Laboratory data

Experiments find that Al2O3 (ceramic, dense-sintered, 1523 K) has a Young's modulus of 237.32 GPa.